By experiment, one obtains for Nb3Sn (Pm-3n, polycrystal, A15, doped with 2 at.% Zr, 300 K) a Young's modulus of 153 GPa.
By experiment, one obtains for TiN a Young's modulus of 340 GPa.